Laboratory data

## RuAsS (ruarsite)
Lab-measured results
density: 7.08 g/cm³

## NH4Cl (salammoniac, 290 K)
Lab-measured results
density: 1.53 g/cm³